{"formula": "Al(OH)3 (bayerite)", "source": "lab-measured", "monoclinic angle β [°]": 90.26}
{"formula": "PbBi4S7 (monoclinic, grown by evaporation method, composition approximate)", "source": "lab-measured", "monoclinic angle β [°]": 105.02}
{"formula": "Ca2Al1.5Mn1.5(SiO4)3OH (piemontite, 298 K)", "source": "lab-measured", "monoclinic angle β [°]": 115.7}
{"formula": "CaZrTi2O7 (zirconolite-2M)", "source": "lab-measured", "monoclinic angle β [°]": 100.38}